Laboratory data

Experiment gives Ca3Al2(SiO4)3 (Ia-3d, grossularite, specific gravity) a density of 3.5 g/cm³.